Researchers measured Nb (78.9 K) and found that its linear thermal expansion coefficient is 4.18 10⁻⁶/K.